Experimental results

(Pb0.75Cu0.25)(Sr0.9Ca0.1)2(Y0.5Ca0.5)Cu2O7 (ceramic, 1212, post-annealed and quenched from 800 C in O2, nearly single-phase, oxygen content 7+delta) by measurement -> superconducting temperature 80 K
Dy2Ba4Cu7O15 (Cmmm, 247, maximum Tc; O15-delta) by measurement -> superconducting temperature 50 K
Tl (film, heavily disordered, vapor quenched onto substrate below 6 K) by measurement -> superconducting temperature 2.9 K
YBa2Cu2.9Co0.1O7 (onset; nominal O7) by measurement -> superconducting temperature 90 K
Tl5Te3 (body-centered tetragonal) by measurement -> superconducting temperature 2.19 K
Ba0.6K0.4BiO3 (E21, cubic perovskite, approximate) by measurement -> superconducting temperature 29 K
HgBa2CuO4 (Hg-1201, approximate, typical value) by measurement -> superconducting temperature 90 K
CaPd2Bi2 (P4/nmm, CaBe2Ge2 type) by measurement -> superconducting temperature 2.6 K
W (α) by measurement -> superconducting temperature 0.015 K
La1.85Sr0.15CuO4 (oxygen content 4-delta) by measurement -> superconducting temperature 37 K
GdBa2Cu3O7 (Gd-123 annealed at 450 C for 100 h in flowing O2; oxygen content nominal) by measurement -> superconducting temperature 94 K
Tl2Ba1.4Sr0.6CaCu2O8 (onset) by measurement -> superconducting temperature 108 K
C0.04Re0.96 by measurement -> superconducting temperature 1.98 K
Mo26Re22Ru31Pd9Pt13C22 (fcc) by measurement -> superconducting temperature 1.86 K
Na0.38CoO2(H2O)1.33 (fully hydrated, y about 1.33, magnetic onset) by measurement -> superconducting temperature 4.5 K
Ti50Nb25Ta25 (polycrystal, nominal composition, cast and homogenized) by measurement -> superconducting temperature 8.6 K
HgBa2CaCu2O6 (film, Hg-1212, annealed after deposition; oxygen content 6+x) by measurement -> superconducting temperature 122 K
YBa2Cu3O7 (oxygen content 6+delta) by measurement -> superconducting temperature 92 K
Pt5Th by measurement -> superconducting temperature 3.13 K
LiTi2O4 (Fd-3m, spinel, approximate) by measurement -> superconducting temperature 12 K
ThSi2 (α (C_c)) by measurement -> superconducting temperature 3.2 K
PtTe (C2/m, PtTe type, monoclinic) by measurement -> superconducting temperature 0.59 K
Bi1.8Pb0.2Ba1.8Ti0.2Ca2Cu3O10 (ceramic, midpoint of resistive transition, nominal composition) by measurement -> superconducting temperature 113.7 K
Nb0.92Sn0.08 (solid solution) by measurement -> superconducting temperature 5.6 K